Laboratory data

| formula | diffusion prefactor D0 [cm²/s], experimental |
|---|---|
| Zn (for Sn, along c, 571 to 673 K) | 0.15 |
| Zn (for Ag, in the basal plane, 593 to 688 K) | 0.45 |
| Si (extrinsic, n > ni; D = D0 exp(-Ea/kT)(n/ni), for As) | 46 |
| CaO (for Ca, 1173 to 1673 K) | 0.4 |
| Si (intrinsic, ion implant predeposition, for As) | 23 |
| Al (fcc, for Ag) | 0.08 |
| Cu (fcc, for Cu, 300 to 1000 K) | 0.1 |
| Ag0.92Au0.08 (198Au tracer, for Au, 991 to 1213 K) | 0.82 |
| Ti (Im-3m, β, listed as inter-diffusion, for Al, 1193 to 1873 K) | 0.11 |
| Ag0.918Cu0.082 (for Ag, 973 to 1113 K) | 0.06 |
| Cd (for Au, along c, 448 to 583 K) | 1.4 |
| VC0.87 (for V) | 0.013 |
| Al (mono-vacancy contribution only, di-vacancy part separated, for Al) | 0.037 |
| LiF (Fm-3m, NaCl type, for Li, 923 to 1073 K) | 9 |
| Fe (γ (austenite), for C) | 0.21 |
| Zn0.997Cu0.003 (for Zn, along c) | 0.025 |
| Fe (Fm-3m, γ (fcc), for S) | 1.4 |
| TiO2 (P42/mnm, rutile, undoped, about 5 kPa oxygen, for O, along c) | 0.0034 |
| Al (for Zr, 828 to 913 K) | 34 |
| Ni0.87Cu0.13 (for Cu, 1327 to 1633 K) | 1.5 |
| Si (for As) | 0.55 |
| Zr0.85Ca0.15O1.85 (for O, 953 to 1173 K) | 0.0051 |
| CaAl2Si2O8 (anorthite, for O) | 1.5e-06 |
| CaMgSi2O6 (diopside, QFM oxygen buffer, for Dy, in the basal plane) | 4.9 |
| NiCr2O4 (spinel, for Cr) | 0.75 |
| Ni0.75Sb0.25 (polycrystal, β, for Ni, 873 to 1272 K) | 0.00069 |
| Fe (γ, for C) | 0.15 |
| Cu (fcc, for Cu, 600 to 1000 K) | 0.78 |
| Zr (polycrystal, α, for Nb, 1013 to 1130 K) | 6.6e-06 |
| Ge (for Zn, 873 to 1123 K) | 10 |
| Fe0.9755V0.0245 (polycrystal, for C, 1173 to 1598 K) | 55 |
| Si (positive-vacancy component, scales with p/ni, for Al) | 2480 |